Values from experiment

composition	Poisson's ratio (measured)
Co	0.3
V (bcc, from measured elastic constants, loading along [001], along [001])	0.34
Al2O3 (ceramic, commercial grade AD-999, 298 K)	0.22
Al2O3 (-S13/S11, stress along a, strain along c, along a, 298 K)	0.15
SiC (F-43m, polycrystal, β, cubic, CVD material)	0.16
Se (amorphous)	0.315
Si3N4 (film, approximate, LPCVD film)	0.27
B4C (ceramic, typical polycrystalline ceramic, density 2.52 g/cm3)	0.18
RbBr (Fm-3m, rock salt, Hill average of measured single-crystal constants, 300 K)	0.301
Pb (approximate value, 293 K)	0.44
Rb	0.3
AgBr	0.399